Values from experiment

As measured, Fe (at 8000 nm, polished, near-normal incidence) is found to have a reflectance of 94 %.
As measured, Cu5FeS4 (at 625 nm, bornite, mean over measurements, unpolarised, polished ore) is found to have a reflectance of 23 %.
As measured, Cu2O (cuprite) is found to have a reflectance of 27 %.
As measured, V2TiO5 (at 546 nm, berdesinskiite, higher value of bireflectance pair) is found to have a reflectance of 20.5 %.
Cu2FeSn3S8 (I41/a, at 700 nm, rhodostannite, R2, polished section of natural mineral) was studied experimentally, and its reflectance equals 30.3 %.
As measured, Mo (at 2000 nm) is found to have a reflectance of 82 %.
Ag (film, at 9000 nm, chemically deposited) was studied experimentally, and its reflectance equals 98.7 %.
As measured, CaCO3 (at 22000 nm, aragonite, along c) is found to have a reflectance of 1.92 %.
Pt (film, at 600 nm) was studied experimentally, and its reflectance equals 65.8 %.
As measured, Al2SiO4F2 (at 22000 nm, topaz, natural crystal, along c) is found to have a reflectance of 50.3 %.
Ag (at 413 nm, 300 K) was studied experimentally, and its reflectance equals 86 %.
As measured, Ge (amorphous, at 250 nm, mainly polished surfaces, 298 K) is found to have a reflectance of 48 %.
As measured, CuSe (P63/mmc, at 580 nm, klockmannite, R2, higher of the anisotropic pair) is found to have a reflectance of 35.8 %.
Cr2O3 (at 589.3 nm) was studied experimentally, and its reflectance equals 18 %.
Ag3Sb (at 546 nm, dyscrasite, orthorhombic, R2, maximum reflectance polarisation, in air) was studied experimentally, and its reflectance equals 62.8 %.
As measured, Al (film, at 3000 nm, evaporated film) is found to have a reflectance of 97.3 %.